Values from experiment

Experiment gives LiIO3 (at 630 nm, point group 6, r41, clamped) a Pockels coefficient of 1.4 pm/V.